| composition | refractive index, experimental |
|---|---|
| LiIO3 (at 2000 nm, hexagonal, in the basal plane, 298 K) | 1.841 |
| LiInS2 (at 650 nm, along c) | 2.2344 |
| BaFe(Si2O5)2 (at 589 nm, least principal value) | 1.619 |
| ZnTe (at 616 nm, cubic, point group -43m) | 3.01 |
| Nb2O5 (film, at 550 nm, reactive low voltage ion plated, arc current 40 A, O2 pressure 10e-4 mbar) | 2.38 |
| AgBr (extrapolated to infinite wavelength) | 2.179 |
| Be2SiO4 (at 589 nm, phenakite, mean index) | 1.66 |
| Al2O3 (at 1000 nm, in the basal plane, 298 K) | 1.7558 |